{"formula": "ZnO (P63mc, wurtzite, 293 K)", "source": "experimental", "linear thermal expansion coefficient [10⁻⁶/K]": 4.3}
{"formula": "LaCu3Fe3.25Mn0.75O12 (A-site ordered perovskite, mean over negative-expansion range near room temperature)", "source": "experimental", "linear thermal expansion coefficient [10⁻⁶/K]": -22}
{"formula": "CaF2 (573 K)", "source": "experimental", "linear thermal expansion coefficient [10⁻⁶/K]": 24.9}
{"formula": "Al (Fm-3m, fcc, 293 to 473 K)", "source": "experimental", "linear thermal expansion coefficient [10⁻⁶/K]": 24}
{"formula": "ZnS (sphalerite)", "source": "experimental", "linear thermal expansion coefficient [10⁻⁶/K]": 6.8}
{"formula": "S", "source": "experimental", "linear thermal expansion coefficient [10⁻⁶/K]": 74.33}
{"formula": "Ti (873 K)", "source": "experimental", "linear thermal expansion coefficient [10⁻⁶/K]": 9.7}
{"formula": "Ag (mean over 0 to 100 °C, 273.15 to 373.15 K)", "source": "experimental", "linear thermal expansion coefficient [10⁻⁶/K]": 19}
{"formula": "UN (298 to 1473 K)", "source": "experimental", "linear thermal expansion coefficient [10⁻⁶/K]": 9.7}
{"formula": "Mn0.110Ag0.890 (571 K)", "source": "experimental", "linear thermal expansion coefficient [10⁻⁶/K]": 22.24}
{"formula": "Sr2TiO4 (K2NiF4 type, along c, 298 to 1273 K)", "source": "experimental", "linear thermal expansion coefficient [10⁻⁶/K]": 12.7}
{"formula": "Nb (bcc, 298 K)", "source": "experimental", "linear thermal expansion coefficient [10⁻⁶/K]": 7.1}